Reported measurements

Task: give the experimental result for AgCl (face centered cubic).
Answer: thermal conductivity 1.15 W/(m K)

Task: give the experimental result for C (Fd-3m, diamond, type IIa diamond).
Answer: thermal conductivity 2400 W/(m K)